Laboratory data

## Ta (commercial purity, 298 K)
Measured results
density: 17 g/cm³

## CdGeP2 (chalcopyrite)
Measured results
density: 4.6 g/cm³